Laboratory data

WSi2 (tetragonal, 25-1000 g load) was studied experimentally, and its Knoop hardness equals 1350 kgf/mm².